[lab-measured] La2Te3 (293 to 573 K): linear thermal expansion coefficient = 19.6 10⁻⁶/K
[lab-measured] Y (along a, 293 K): linear thermal expansion coefficient = 4.6 10⁻⁶/K
[lab-measured] Si3N4 (ceramic, 273 to 1073 K): linear thermal expansion coefficient = 2.9 10⁻⁶/K
[lab-measured] BeO (along a, 301 to 1022 K): linear thermal expansion coefficient = 8.5 10⁻⁶/K
[lab-measured] Sr2NiMoO6 (perovskite, oxygen-deficient, in air, 300 to 1253 K): linear thermal expansion coefficient = 12.1 10⁻⁶/K
[lab-measured] Al23O27N5 (ceramic, spinel-type ALON, mean value to this temperature, 123 K): linear thermal expansion coefficient = 3.067 10⁻⁶/K
[lab-measured] IrO2 (along c, 300 K): linear thermal expansion coefficient = 1.7 10⁻⁶/K
[lab-measured] NaIO4 (I41/a, powder, scheelite, along c, 393 K): linear thermal expansion coefficient = 71.33 10⁻⁶/K
[lab-measured] CaF2 (Fm-3m, fluorite, nominal 20-1000 C mean, from bond distances, 293 to 1273 K): linear thermal expansion coefficient = 22 10⁻⁶/K
[lab-measured] NiO (573 to 1073 K): linear thermal expansion coefficient = 14 10⁻⁶/K
[lab-measured] Y3Fe5O12 (Ia-3d, garnet): linear thermal expansion coefficient = 10 10⁻⁶/K
[lab-measured] Al2O3 (ceramic, 99.5% pure, under 1% porosity, 298 to 973 K): linear thermal expansion coefficient = 7.7 10⁻⁶/K